Reported measurements

Na0.5Bi4.5Ti4O15 (made by combustion synthesis) | experimental | static permittivity 82
Al2O3 (ceramic, 99% alumina, at 300 MHz) | experimental | static permittivity 9.6
BaTi4O9 (ceramic, at 4 GHz) | experimental | static permittivity 38
Y2O3 (gate dielectric) | experimental | static permittivity 15
PbTiO3 (film, at 1 kHz, sputtered, (001) oriented, along c) | experimental | static permittivity 192
LaSrGaO4 ((100) face, at 18 GHz) | experimental | static permittivity 21
AlP (F-43m, zincblende) | experimental | static permittivity 9.6
Ba2.85Sr0.15Zn0.95Ga0.075Ta1.975O9 (ceramic, at microwave frequencies) | experimental | static permittivity 29
PbMg0.2167Nb0.4333Ti0.35O3 (ceramic, poled, approximate, morphotropic phase boundary, along poling direction) | experimental | static permittivity 6000
CaF2 (Fm-3m, fluorite, 298 K) | experimental | static permittivity 6.8
Pb0.988(Ti0.48Zr0.52)0.976Nb0.024O3 (ceramic, poled, constant stress (free), along c) | experimental | static permittivity 1700
Li0.5Nd0.5TiO3 (ceramic, perovskite, microwave frequency (GHz), over 98% dense) | experimental | static permittivity 75
LiTaO3 (in the basal plane) | experimental | static permittivity 41
Mg2Al4Si5O18 (ceramic, microwave frequency) | experimental | static permittivity 6.2
(Mg0.95Zn0.05)2TiO4 (ceramic, at microwave frequency) | experimental | static permittivity 15
LiGaO2 (clamped, along c) | experimental | static permittivity 8